Pb (cubic, from single-crystal elastic constants, 293 K) was studied experimentally, and its bulk modulus equals 41.7 GPa.
Co2SiO4 (adiabatic, isotropic average, 300 K) was studied experimentally, and its bulk modulus equals 148.2 GPa.
NaCl was studied experimentally, and its bulk modulus equals 24.1 GPa.
C (graphite, 298 K) was studied experimentally, and its bulk modulus equals 33.8 GPa.
As measured, SrO is found to have a bulk modulus of 82.4 GPa.
Nd2SrAl2O7 was studied experimentally, and its bulk modulus equals 140 GPa.
As measured, Mg(OH)2 (brucite, 298 K) is found to have a bulk modulus of 41.5 GPa.
Al (298 K) was studied experimentally, and its bulk modulus equals 69 GPa.
As measured, Zn (adiabatic, from linear fit to elastic data, 655.5 K) is found to have a bulk modulus of 55.9 GPa.
As measured, AgCl (Fm-3m, rock salt, isothermal, from single-crystal elastic constants, 295 K) is found to have a bulk modulus of 40.46 GPa.
As measured, CsI (Pm-3m, CsCl type, adiabatic, from measured single-crystal constants, 300 K) is found to have a bulk modulus of 12.5 GPa.
Mg (hexagonal, Reuss value from single-crystal elastic constants, 0 K) was studied experimentally, and its bulk modulus equals 36.9 GPa.
Fe (polycrystal, soft iron, 293 K) was studied experimentally, and its bulk modulus equals 172 GPa.
Mg3Al2(SiO4)3 (Ia-3d, pyrope, K0' = 4.4) was studied experimentally, and its bulk modulus equals 171 GPa.
CsH (8-coordinate, high-pressure phase) was studied experimentally, and its bulk modulus equals 14.2 GPa.
V (Im-3m, bcc, adiabatic, 300 K) was studied experimentally, and its bulk modulus equals 155 GPa.